formula & method & bulk plasmon energy [eV] \\
\hline
Al (film) & experiment & 14.9 \\
LiF (dominant loss peak, often interpreted as volume plasmon) & experiment & 25.3 \\
ReO3 (screened plasmon, from peak in Im(1/epsilon) derived from reflectance) & experiment & 2.3 \\
Ag (film, 100 nm thick film with hole array, beam through metal) & experiment & 3.8 \\
AgGaS2 (I-42d, 298 K) & experiment & 18.5 \\
KBr (Fm-3m, NaCl structure) & experiment & 12.5 \\
Si & experiment & 16.45 \\
Ag (peak of Im(-1/eps) from optical data) & experiment & 3.75 \\
SN (approximate, polymeric (SN)x, disperses with wave vector, along parallel to polymer axis) & experiment & 2.5 \\
As2S3 (along b) & experiment & 20 \\
LaB6 ((001) face, screened conduction-electron plasmon, from optical data) & experiment & 2 \\
SiC (6H, peak in loss function derived from optical reflectance) & experiment & 22 \\
SN (film, polymeric (SN)x, low-energy plasmon lowered by interband transitions, small q, along strand axis, 298 K) & experiment & 2.48 \\
HfO2 (film, ALD film) & experiment & 14.5 \\
Al & experiment & 15.6 \\
In & experiment & 11.43 \\
Mg (plasma radiation peak under electron bombardment, not energy loss, 293 K) & experiment & 10.4 \\
MgO & experiment & 22.4 \\
RbI (dominant loss peak, often interpreted as volume plasmon) & experiment & 11.1 \\
Cs & experiment & 2.9 \\
InSb (amorphous) & experiment & 13.1 \\
SrF2 (film, plasmon of metal-ion outer p electrons, not the valence plasmon) & experiment & 30.6 \\
Ge & experiment & 16.2 \\
Ni & experiment & 19.5 \\